According to lab measurements, FeCO3 (siderite, 298 K) has a formation enthalpy of -744 kJ/mol.
In the laboratory, CuF2 (298 K) shows a formation enthalpy of -539 kJ/mol.
According to lab measurements, ErPt (298 K) has a formation enthalpy of -237 kJ/mol.
In the laboratory, TaF5 (C2/m, monoclinic, 298 K) shows a formation enthalpy of -1903.3 kJ/mol.
According to lab measurements, Ni3Al has a formation enthalpy of -153.1 kJ/mol.
According to lab measurements, CoCl2(H2O)4 (298.15 K) has a formation enthalpy of -1537 kJ/mol.
According to lab measurements, CrF3 (298 K) has a formation enthalpy of -1173 kJ/mol.
In the laboratory, SnCl2(H2O)2 (298 K) shows a formation enthalpy of -945 kJ/mol.
In the laboratory, CaSiO3 (β, wollastonite, triclinic, 298 K) shows a formation enthalpy of -1583 kJ/mol.
In the laboratory, Ca2FeAl2Si3O12(OH) (epidote, equilibrium octahedral order/disorder state, 298 K) shows a formation enthalpy of -6462 kJ/mol.
According to lab measurements, Li3N (hexagonal, 298 K) has a formation enthalpy of -164.8 kJ/mol.
According to lab measurements, NaBr (298 K) has a formation enthalpy of -360 kJ/mol.
In the laboratory, Bi2Se3 (298 K) shows a formation enthalpy of -154 kJ/mol.
According to lab measurements, SmOCl (298 K) has a formation enthalpy of -992 kJ/mol.
In the laboratory, Si2N2O (sinoite, 298.15 K) shows a formation enthalpy of -887.5 kJ/mol.
According to lab measurements, BaS (298 K) has a formation enthalpy of -485 kJ/mol.
In the laboratory, KAl3Si3O10(OH)2 (muscovite) shows a formation enthalpy of -5990 kJ/mol.
According to lab measurements, TiO2 (rutile, 298 K) has a formation enthalpy of -944.18 kJ/mol.
According to lab measurements, NaBr (298 K) has a formation enthalpy of -359.9 kJ/mol.
According to lab measurements, CsOH (298 K) has a formation enthalpy of -406.5 kJ/mol.
According to lab measurements, PdI2(NH3)2 (298 K) has a formation enthalpy of -297 kJ/mol.
In the laboratory, MgBr2 (298 K) shows a formation enthalpy of -526 kJ/mol.
According to lab measurements, Cd3As2 (298.15 K) has a formation enthalpy of -41.8 kJ/mol.
In the laboratory, NbBr5 (298 K) shows a formation enthalpy of -556.84 kJ/mol.
In the laboratory, Ag2S (β, 298 K) shows a formation enthalpy of -29.33 kJ/mol.
According to lab measurements, ScCl3 (rhombohedral, 298 K) has a formation enthalpy of -918.8 kJ/mol.
According to lab measurements, AlCl3 (CrCl3 type) has a formation enthalpy of -707 kJ/mol.
In the laboratory, Fe2SiO4 (fayalite, 298 K) shows a formation enthalpy of -1438 kJ/mol.
According to lab measurements, CsOH (alpha, 298.15 K) has a formation enthalpy of -416.73 kJ/mol.
In the laboratory, ThB6 (cubic, 298 K) shows a formation enthalpy of -228 kJ/mol.
According to lab measurements, Na2SeO4(H2O)10 (298 K) has a formation enthalpy of -4007 kJ/mol.
In the laboratory, LuF3 (orthorhombic, 298 K) shows a formation enthalpy of -1681.1 kJ/mol.